How wide is the band gap in Sr2SnS3F2? It's 3.06 eV. BaMnSnS4 and MgDy2S4 have band gaps of 1.9 and 2.38 eV, respectively. Consider Ru2Ge3 (high-temperature), which has a band gap of 0.34 eV. Cr5Ru3 has a band gap of 0 eV. It is a metal. How wide is the band gap in RuSb2Te? It's 1.2 eV.